compound & method & unit cell \\
\hline
YS2 (YS2 type, tetragonal) & experiment & a = 7.71 Å, c = 7.89 Å \\
PtHg4 (PtHg4 type, body-centered cubic) & experiment & a = 6.181 Å \\
CaSn (orthorhombic, CaSi type) & experiment & a = 4.349 Å, b = 4.821 Å, c = 11.52 Å \\
PrBr3 (P63/m, Y(OH)3 type) & experiment & a = 7.93 Å, c = 4.39 Å \\
OsS2Cl12 (orthorhombic) & experiment & a = 7.8 Å, b = 5.71 Å, c = 10.65 Å \\
Mn3Ga (I4/mmm, film, D0_22, on MgO (001)) & experiment & c = 7.07 Å \\
MoSi2 (I4/mmm, C11b) & experiment & a = 3.206 Å, c = 7.845 Å \\
PrYb3S6 (monoclinic, unique axis c (gamma angle given)) & experiment & a = 10.84 Å, b = 11.14 Å, c = 3.92 Å \\